Reported measurements

composition, source, melting point [°C]
WC (approximate), lab-measured, 2870
Pt3Zr, lab-measured, 2154
Tm2O3, lab-measured, 2390
LaC2 (congruent), lab-measured, 2356
BaSi2O5 (orthorhombic), lab-measured, 1420
"Cd3Sb2 (metastable phase, maximum of metastable liquidus)", lab-measured, 424
"YCa4O(BO3)3 (Cm, congruent)", lab-measured, 1510
"PbCl2 (Pnma, C23)", lab-measured, 501
"PbSe (Fm-3m, rock salt)", lab-measured, 1078
"Sm2O3 (in He, H2 or vacuum)", lab-measured, 2300
K, lab-measured, 62.7
TeCl2Br2, lab-measured, 292
Mn2B (tetragonal), lab-measured, 1580
CsRh(SO4)2(H2O)12, lab-measured, 110
NbB2, lab-measured, 3036
TlGaI4 (congruent), lab-measured, 220
Dy2GeSe5 (congruent), lab-measured, 1075
"W0.7C0.3 (W2C, congruent)", lab-measured, 2795
CaGdAlO4 (I4/mmm), lab-measured, 1750
Ba3NdCl9 (incongruent), lab-measured, 736
GeH4, lab-measured, -166
PdCl2 (rhombic), lab-measured, 680
W (rounded to nearest 10 C), lab-measured, 3410
Nd2O3, lab-measured, 2250
Li3N, lab-measured, 815
Ga2O3, lab-measured, 1807
KAlSi3O8 (potassium feldspar), lab-measured, 1150
Nd (β), lab-measured, 1015
VF2, lab-measured, 1490
OsF6 (bcc), lab-measured, 32.1
N2F4 (solid), lab-measured, -161.5
Pt, lab-measured, 1800